By experiment, one obtains for LuH3 (fcc metal sublattice, high-pressure phase, extrapolated to zero pressure, pressure derivative fixed at 4) a bulk modulus of 89 GPa.
By experiment, one obtains for Er (isothermal, 298 K) a bulk modulus of 41 GPa.
By experiment, one obtains for InAs a bulk modulus of 58 GPa.
Measurements on MgO (Fm-3m, rocksalt) yield a bulk modulus of 155 GPa.
Measurements on Li (155 K) yield a bulk modulus of 12 GPa.
By experiment, one obtains for CsBr (Pm-3m) a bulk modulus of 17 GPa.
Measurements on Au (from single-crystal elastic constants, 75 K) yield a bulk modulus of 179 GPa.
Measurements on InAs (F-43m) yield a bulk modulus of 61 GPa.
By experiment, one obtains for CoO (isothermal) a bulk modulus of 190 GPa.
Measurements on K (isothermal, 220.8 K) yield a bulk modulus of 3.3 GPa.
Measurements on NaCl (800 K) yield a bulk modulus of 16 GPa.
By experiment, one obtains for SrF2 (polycrystal, cubic, 293 K) a bulk modulus of 70 GPa.
By experiment, one obtains for RbMnF3 (Pm-3m, cubic perovskite, adiabatic, from single-crystal elastic constants, 295 K) a bulk modulus of 67 GPa.
By experiment, one obtains for Co (measurement temperature between 1 and 300 K) a bulk modulus of 191 GPa.
By experiment, one obtains for Ba8Si46 (clathrate, 298 K) a bulk modulus of 93 GPa.
By experiment, one obtains for SnO2 (P42/mnm, rutile) a bulk modulus of 212 GPa.
Measurements on Cr (isothermal, pressure derivative fixed from ultrasonics) yield a bulk modulus of 193 GPa.
By experiment, one obtains for SiO2 (high quartz, high-temperature phase) a bulk modulus of 54 GPa.
By experiment, one obtains for RbMnF3 (perovskite, adiabatic) a bulk modulus of 68 GPa.
Measurements on V yield a bulk modulus of 158 GPa.
By experiment, one obtains for HgTe (4-coordinated) a bulk modulus of 42 GPa.
Measurements on RbCdF3 (adiabatic) yield a bulk modulus of 61 GPa.
By experiment, one obtains for Mg (120 K) a bulk modulus of 36 GPa.
By experiment, one obtains for Te (298 K) a bulk modulus of 23 GPa.